Reported measurements

According to lab measurements, CuInTe2 (298 K) has a thermal conductivity of 5.8 W/(m K).
According to lab measurements, Cu (Fm-3m, polycrystal, fcc, tough-pitch copper, 99.95% Cu, 273 to 373 K) has a thermal conductivity of 399 W/(m K).
According to lab measurements, LiSrAlF6 (P-31c, Cr3+-doped laser crystal, along c) has a thermal conductivity of 3.3 W/(m K).
According to lab measurements, UO2 (1073 K) has a thermal conductivity of 2.9 W/(m K).
According to lab measurements, UO2 (2500 K) has a thermal conductivity of 2.5 W/(m K).
In the laboratory, Mg2Al4Si5O18 (ceramic, cordierite) shows a thermal conductivity of 3.17 W/(m K).
In the laboratory, CaO (at theoretical density, 373 K) shows a thermal conductivity of 15.23 W/(m K).
In the laboratory, Be shows a thermal conductivity of 171 W/(m K).
In the laboratory, Cr (300 K) shows a thermal conductivity of 93.6 W/(m K).
According to lab measurements, Cu2GeSe3 (low-temperature modification, sample with excess Se) has a thermal conductivity of 2.4 W/(m K).
In the laboratory, C (monolayer, graphene, suspended, in ambient air, approximate temperature, in the basal plane, 600 K) shows a thermal conductivity of 630 W/(m K).
According to lab measurements, Ag (500 K) has a thermal conductivity of 413 W/(m K).